Experiment gives B(OH)3 (sassolite) a unit cell of a = 7.04 Å, b = 7.05 Å, c = 6.58 Å.